Fe7Se8 (4c) | lab-measured | magnetic order ferrimagnetic
Fe (monolayer, 1 monolayer epitaxial on W(001)) | lab-measured | magnetic order antiferromagnetic
PrFe4Sb12 (Im-3, filled skutterudite) | lab-measured | magnetic order ferromagnetic
La0.5Ca0.5MnO3 (CE-type) | lab-measured | magnetic order antiferromagnetic
Sm2Mo2O7 (pyrochlore) | lab-measured | magnetic order ferromagnetic
CePt (Cmcm, CrB type) | lab-measured | magnetic order ferromagnetic
PbCuSO4(OH)2 (P21/m, linarite) | lab-measured | magnetic order antiferromagnetic
HoMnO3 (orthorhombic, E-type, high-pressure form) | lab-measured | magnetic order antiferromagnetic